| composition | resistivity [μΩ cm], experimental |
|---|---|
| Ca (Fm-3m, α, fcc, 273 to 373 K) | 3.8 |
| Ti4AlN3 (ceramic) | 200 |
| Zn (293 K) | 6.1 |
| Mg (hexagonal, along c, 273 K) | 3.5 |
| Ni (1273 K) | 47 |
| ZrC (298 K) | 50 |
| Mo (78.2 K) | 0.45 |
| C8AlCl3 (conductivity, stage 1, in the basal plane, 300 K) | 6.2 |